Reported measurements

- AlAs (lightly doped, 300 K): electron mobility (measured) 180 cm²/(V s)